Measured properties

## Mo2C
Experimental results
melting point: 2517 °C

## Ni (99% Ni, approximate)
Experimental results
melting point: 1450 °C

## Ca3SiO5 (incongruent)
Experimental results
melting point: 2150 °C

## Pt0.892Rh0.108 (nominal 6 wt% Rh)
Experimental results
melting point: 1826 °C

## Rb3Ti2Cl9
Experimental results
melting point: 671 °C

## MoO3 (orthorhombic)
Experimental results
melting point: 802 °C

## TiO (β)
Experimental results
melting point: 1780 °C

## LiNbO3 (approximate)
Experimental results
melting point: 1240 °C

## AgCl
Experimental results
melting point: 450 °C

## BeO (P63mc, wurtzite)
Experimental results
melting point: 2550 °C

## Cr2O3 (approximate)
Experimental results
melting point: 2270 °C

## WSi2
Experimental results
melting point: 2165 °C

## LaAg3 (congruent)
Experimental results
melting point: 955 °C

## YbPbTe2 (congruent; existence of compound disputed)
Experimental results
melting point: 1077 °C

## Bi2Se3 (R-3m)
Experimental results
melting point: 722 °C

## TlBr0.4Cl0.6 (solid solution, melting minimum)
Experimental results
melting point: 423 °C